By experiment, one obtains for SbPO4 (monoclinic, SbPO4 type) a unit cell of a = 5.087 Å, b = 6.755 Å, c = 4.725 Å.

By experiment, one obtains for HgAl2S4 (tetragonal, chalcopyrite type) a unit cell of c = 10.26 Å.